The bandgap is 3.29 eV for Na₂Ga₂GeS₆, 0 eV for Ti₅Ge₃, 2.08 eV for Ba₃Ge₂O₄Te₃ and 0 eV for V₁₁Ge₈.